Experimental results

Researchers measured Hg3Te2Br2 (cubic) and found that its unit cell is a = 9.54 Å. When K2SnAs2S6 is measured, the unit cell is a = 6.717 Å, c = 7.204 Å. Researchers measured NaCa2Al5Si13O36(H2O)16 (stilbite) and found that its unit cell is a = 13.63 Å, b = 18.17 Å, c = 11.31 Å. When CuTi2S4 (Fd-3m, spinel) is measured, the unit cell is a = 9.994 Å.